Laboratory data

Experiments find that Nd (293 K) has a resistivity of 59 μΩ cm. Experiments find that Os (hcp, 273 K) has a resistivity of 9.5 μΩ cm. Experiments find that Pt0.778Cu0.222 (Pt-8.5 wt% Cu, 293 K) has a resistivity of 50 μΩ cm. Experiments find that Na (conductivity) has a resistivity of 4.78 μΩ cm. Experiment gives Cd (heading says room temperature, text says near 0 C, along c) a resistivity of 8.4 μΩ cm. Experiment gives Rh (fcc, 273 K) a resistivity of 4.5 μΩ cm. Experiments find that Re (P63/mmc, hcp (A3), 373 K) has a resistivity of 25.4 μΩ cm. Experiments find that TiN (film, 150 nm film on Si, sputtered at 500 C in 20% N2) has a resistivity of 15.4 μΩ cm. Experiments find that Cu (commercially pure, 293 K) has a resistivity of 1.694 μΩ cm. Experiment gives Na (ideally pure element, intrinsic part, 295 K) a resistivity of 4.75 μΩ cm. Experiments find that Ir (273 K) has a resistivity of 4.69 μΩ cm. Experiments find that W (293 K) has a resistivity of 5.28 μΩ cm.